LaFe2As2 (I4/mmm, ThCr2Si2 type) was studied experimentally, and its superconducting temperature equals 12 K.

La (β (fcc)) was studied experimentally, and its superconducting temperature equals 6.06 K.